Experimental results

BeO (ceramic) by measurement -> linear thermal expansion coefficient 7.1 10⁻⁶/K
Fe2TiO5 (pseudobrookite, Cmcm setting, along a, 293 to 793 K) by measurement -> linear thermal expansion coefficient 0.7 10⁻⁶/K
Zr0.9Cu0.1V1.6P0.4O6.9 (ceramic, cubic, mean above 370 K) by measurement -> linear thermal expansion coefficient -4.87 10⁻⁶/K
BeO (293 to 1273 K) by measurement -> linear thermal expansion coefficient 9.3 10⁻⁶/K